Experimental results

Na16Mn25Al8(PO4)30 (manitobaite, monoclinic) | measured | monoclinic angle β 101.58 °
VO2 (D) | measured | monoclinic angle β 89.3 °
Ga(H2O)6(NO3)3(H2O)3 (monoclinic) | measured | monoclinic angle β 95.448 °
LiAs (monoclinic) | measured | monoclinic angle β 117.4 °
EuCl3(H2O)6 (monoclinic) | measured | monoclinic angle β 93.67 °
NiP4O11 (P21/n setting) | measured | monoclinic angle β 100.73 °
Ca6Si6O17(OH)2 (xonotlite, P2/c setting) | measured | monoclinic angle β 90 °
Mg5Si2O8F2 (chondrodite, 298 K) | measured | monoclinic angle β 109.03 °
K2NbOF5(KHF2) (monoclinic) | measured | monoclinic angle β 86.6 °
Li2B2(O2)2(OH)4 | measured | monoclinic angle β 97.98 °
CoAs2 (deformed marcasite, monoclinic, 299 K) | measured | monoclinic angle β 90.45 °
La2LiSbO6 (powder, monoclinic perovskite) | measured | monoclinic angle β 89.74 °
KTbP4O12 (α) | measured | monoclinic angle β 91.72 °
PdPb (monoclinic) | measured | monoclinic angle β 71 °
CrPr2S4 (monoclinic) | measured | monoclinic angle β 92 °
Co4Al13 | measured | monoclinic angle β 107.9 °
Ca2Al(PO4)2OH (bearthite, monoclinic) | measured | monoclinic angle β 112.57 °
MgSO4(H2O)4 (starkeyite) | measured | monoclinic angle β 90.89 °
CdHo4S7 (Y5S7 type) | measured | monoclinic angle β 105.6 °
K2Ag2GeS4 (monoclinic) | measured | monoclinic angle β 112.12 °
Al2Si4O10(OH)2 (pyrophyllite 2M) | measured | monoclinic angle β 100 °
Rb0.8UO3Cl0.8 (monoclinic, non-stoichiometric, x about 0.8) | measured | monoclinic angle β 104.56 °
TaSe3 (monoclinic) | measured | monoclinic angle β 106.26 °
KCuCl3 (monoclinic) | measured | monoclinic angle β 97.17 °